Reported measurements

compound & method & cohesive energy [kJ/mol] \\
\hline
Tm & experiment & 247 \\
Zn (P63/mmc, hcp) & experiment & 130.21 \\
Ba (enthalpy of atomization at 298.15 K, 298.15 K) & experiment & 180 \\
Pa (alpha, body-centred tetragonal, heat of sublimation at 25 C, 298 K) & experiment & 571 \\
Ru (enthalpy of atomisation, 298 K) & experiment & 650 \\
Cs (enthalpy of atomisation at 298 K, from standard state, 298 K) & experiment & 78.2 \\
Nd (sublimation enthalpy at 298 K, 298 K) & experiment & 323.6 \\
Xe (solid) & experiment & 16.03 \\
Na (standard enthalpy of atomization, 298 K) & experiment & 108.7 \\
Fe (sublimation enthalpy at 298 K, 298 K) & experiment & 398.6 \\
Si (standard enthalpy of formation of gaseous atoms) & experiment & 452 \\
Cs (sublimation enthalpy to monatomic gas at 298 K, 298 K) & experiment & 76.1 \\